Reported measurements

By experiment, one obtains for ZnSnAs2 (direct, 298 K) a band gap of 0.74 eV.

Measurements on LiCdP (half-Heusler) yield a band gap of 1.3 eV.

By experiment, one obtains for SiC (P63mc, 6H) a band gap of 2.99 eV.

Measurements on AlSb (indirect, 298 K) yield a band gap of 1.53 eV.

Measurements on PbS (approximate value) yield a band gap of 0.38 eV.

By experiment, one obtains for EuO (Fm-3m, 4f-5d transition, absorption edge) a band gap of 1.12 eV.

Measurements on PbSe (Fm-3m, NaCl type, conduction minimum at L, 300 K) yield a band gap of 0.26 eV.

By experiment, one obtains for TiO2 (I41/amd, anatase) a band gap of 3.29 eV.

Measurements on P (red, thermal gap, 298 K) yield a band gap of 1.5 eV.

By experiment, one obtains for CdSiAs2 (chalcopyrite) a band gap of 1.55 eV.

Measurements on InAs (direct, from Kane-theory analysis of absorption edge, optical absorption edge, 298 K) yield a band gap of 0.35 eV.

By experiment, one obtains for PbS (77 K) a band gap of 0.32 eV.